As measured, SiC (R3m, 15R, n-type, N-doped 6e16 cm-3, 298 K) is found to have an electron mobility of 500 cm²/(V s).